The forbidden gap is 0 eV for Pb₃Zr₅ and 0 eV for Zr₂Ru₃Si₄.